Measured properties

## Cu4SnS4 (298 K)
Experimental results
standard entropy: 266 J/(mol K)

## K (298 K)
Experimental results
standard entropy: 64 J/(mol K)

## CaCO3 (polymorph not named, listed separately from calcite, 298 K)
Experimental results
standard entropy: 89 J/(mol K)

## Eu (cubic, 298 K)
Experimental results
standard entropy: 78 J/(mol K)